Reported measurements

| compound | unit cell, measured |
|---|---|
| Hg2SnSe4 (I-4, thiogallate (defect chalcopyrite)) | c = 11.557 Å |